compound, source, unit cell
"LiCd (Fd-3m, NaTl type)", experimental, a = 6.7 Å
"HfRh3 (Pm-3m, Cu3Au type)", experimental, a = 3.91 Å
"La2CuO4 (powder, Abma setting, annealed 800 C in Ar, slightly oxygen deficient)", experimental, "a = 5.36 Å, b = 5.41 Å, c = 13.15 Å"
TbIr2Ge2 (P4/nmm), experimental, "a = 4.14 Å, c = 10.22 Å"
Sr2La2CuTi3O12 (B-site ordered perovskite), experimental, "a = 3.91 Å, c = 15.79 Å"
ReF4 (tetragonal), experimental, "a = 10.1 Å, c = 15.95 Å"
Ce3InN0.9 (cubic), experimental, a = 5.04 Å
"Bi4Ti2.60Mn0.40O11.6 (layered perovskite, B2cb setting, 298 K)", experimental, "a = 5.39 Å, b = 5.41 Å, c = 32.74 Å"